Values from experiment

Task: give the experimental result for Xe (solid, triple point, 0.816 bar).
Answer: melting point 161 K

Q: What melting point has been measured for Mn(BH4)2 (P3112)?
A: 450 K.